Reported measurements

InSb (F-43m, zincblende, 298 K) | measured | elastic constant C11 68.47 GPa
CdS (hexagonal, constant electric field) | measured | elastic constant C11 85.65 GPa